formula	extinction coefficient (measured)
Ge (at 1e+06 nm, at 300 GHz, partly sample-dependent)	0.02
HfO2 (film, at 250 nm)	0.016
SiO2 (amorphous, film, at 9302 nm, chemically deposited layer)	1.66
Bi (at 398.2 nm, bulk metal)	2.09
Ti (polycrystal, at 539.1 nm)	2.56
Ag (at 1550 nm)	11.1
Au (at 488 nm)	1.51
GaP (at 84960 nm)	0.00365